Values from experiment

When Fe56Co7Ni7Zr8Ta2B20 (amorphous, bulk metallic glass, annealed 300 s at 800 K) is measured, the saturation magnetisation is 0.74 T.

Researchers measured EuS and found that its saturation magnetisation is 1.4 T.

Researchers measured CoFe2O4 (spinel, 298 K) and found that its saturation magnetisation is 0.565 T.

When Fe0.5Co0.5 (nominal 50%Fe-50%Co, 300 K) is measured, the saturation magnetisation is 2.46 T.

Researchers measured La0.7Sr0.3MnO3 (rhombohedral perovskite, not the low-temperature value) and found that its saturation magnetisation is 0.553 T.

When BaFe12O19 (film, M-type hexaferrite, thick PLD film on c-plane sapphire) is measured, the saturation magnetisation is 0.42 T.

When CrO2 (powder, tetragonal, acicular recording particles) is measured, the saturation magnetisation is 0.616 T.

When Tm (4 K) is measured, the saturation magnetisation is 2.7 T.